Measurements on AlPO4 (berlinite, 298.15 K) yield a standard entropy of 90.8 J/(mol K).

Measurements on AgI (298 K) yield a standard entropy of 114.22 J/(mol K).

By experiment, one obtains for Ca(OH)2 (298 K) a standard entropy of 83.43 J/(mol K).

Measurements on Ca3P2 (298 K) yield a standard entropy of 123.9 J/(mol K).

Measurements on Gd (P63/mmc, hcp, 298 K) yield a standard entropy of 68.1 J/(mol K).

By experiment, one obtains for Fe3Se4 (298 K) a standard entropy of 280 J/(mol K).

By experiment, one obtains for Ag8GeTe6 (298 K) a standard entropy of 745.8 J/(mol K).

Measurements on As (298 K) yield a standard entropy of 35.2 J/(mol K).